Measurements on Ti (Im-3m, β, dilute, for Sn, 1226 to 1523 K) yield an activation energy of diffusion of 1.37 eV. By experiment, one obtains for Tl (hexagonal, for Tl) an activation energy of diffusion of 0.98 eV. Measurements on V (Im-3m, bcc, for V, 1915 to 2115 K) yield an activation energy of diffusion of 4.24 eV. Measurements on Fe (Im-3m, bcc, interstitial diffusion, for N) yield an activation energy of diffusion of 0.79357 eV. By experiment, one obtains for SiO2 (amorphous, film, outdiffusion from phosphosilicate glass, Ar, above solid solubility, for P, 1373 to 1523 K) an activation energy of diffusion of 4.44 eV. Measurements on Fe (δ, for C) yield an activation energy of diffusion of 0.84263 eV. By experiment, one obtains for NaBr (for Na, 698 to 973 K) an activation energy of diffusion of 1.53 eV. By experiment, one obtains for Fe (α, 0.1 at% N, for N, 283 to 873 K) an activation energy of diffusion of 0.80658 eV. By experiment, one obtains for Ni (for W, 1346 to 1668 K) an activation energy of diffusion of 3.19 eV. Measurements on NiCr2O4 (spinel, for Cr) yield an activation energy of diffusion of 4.33 eV. By experiment, one obtains for Ge (interstitial, for Fe) an activation energy of diffusion of 1.08 eV. Measurements on CoO (chemical diffusion coefficient, varies with oxygen pressure, for Co, 1273 to 1673 K) yield an activation energy of diffusion of 1.3013 eV. Measurements on Li0.47Ga0.53 (β, Li+ hopping, from 71Ga relaxation above 200 K, BPP model, for Li) yield an activation energy of diffusion of 0.09 eV. By experiment, one obtains for PbTe (tracer, Pb-rich crystals, for Te, 833 to 993 K) an activation energy of diffusion of 1.04 eV. By experiment, one obtains for CsCl (β, for Cs, 553 to 733 K) an activation energy of diffusion of 1.53 eV. Measurements on Al (for Cu) yield an activation energy of diffusion of 1.4717 eV.